## SiC (P63mc, 6H, acceptor, cubic-like site, for Al)
Lab-measured results
defect level above the valence band: 249 meV

## GaN (P63mc, film, wurtzite, acceptor, approximate, for Zn)
Lab-measured results
defect level above the valence band: 350 meV

## Ge (acceptor, ground state, for B)
Lab-measured results
defect level above the valence band: 10.3 meV

## Ge (acceptor, A(Cu,HD), ground state, for Cu-HD complex)
Lab-measured results
defect level above the valence band: 18.1 meV

## CdTe (acceptor on Cd site, 1s3/2 ground state, for Au)
Lab-measured results
defect level above the valence band: 263 meV

## SiC (R3m, 15R, acceptor, c-site, for Ga, 4 K)
Lab-measured results
defect level above the valence band: 320 meV

## SiC (P63mc, 6H, acceptor, k2 site, tentative assignment, for Al, 150 to 320 K)
Lab-measured results
defect level above the valence band: 290 meV

## GaAs (film, acceptor, apparent activation energy of hole emission, for Cu)
Lab-measured results
defect level above the valence band: 440 meV

## CuInSe2 (acceptor, from free-to-bound line with gap 1.058 eV, for Cu vacancy)
Lab-measured results
defect level above the valence band: 57 meV

## Ge (acceptor, photoionisation energy, for Be)
Lab-measured results
defect level above the valence band: 24 meV

## GaAs (acceptor, one of two Cu levels listed, for Cu)
Lab-measured results
defect level above the valence band: 150 meV

## Si (acceptor, for Zn)
Lab-measured results
defect level above the valence band: 260 meV

## ZnO (acceptor, for Sb)
Lab-measured results
defect level above the valence band: 140 meV

## Al0.15Ga0.85As (film, hole trap, apparent thermal activation energy, LPE layer, for Fe)
Lab-measured results
defect level above the valence band: 580 meV

## GaAs (acceptor, for Sn)
Lab-measured results
defect level above the valence band: 167 meV

## SiC (F-43m, 3C, acceptor, cubic site, for Ga)
Lab-measured results
defect level above the valence band: 343 meV

## Ge (acceptor, for Zn)
Lab-measured results
defect level above the valence band: 35 meV

## GaAs (acceptor, for C)
Lab-measured results
defect level above the valence band: 26 meV

## Ga2O3 (C2/m, β, shallow acceptor, H-doped, Ga vacancy-hydrogen complex, for H)
Lab-measured results
defect level above the valence band: 42 meV

## ZnO (film, acceptor, lightly P-doped, tentative assignment, using 42 meV donor energy, for P_Zn-2V_Zn complex)
Lab-measured results
defect level above the valence band: 339 meV

## ZnSe (acceptor, deeper of two levels, for P)
Lab-measured results
defect level above the valence band: 500 meV

## GaN (film, acceptor, Mg-related level H1, thermal activation energy, for Mg)
Lab-measured results
defect level above the valence band: 130 meV

## GaAs (acceptor, As site, optical, for C)
Lab-measured results
defect level above the valence band: 26 meV

## InP (film, acceptor, approximate, MBE-grown, for Mn)
Lab-measured results
defect level above the valence band: 240 meV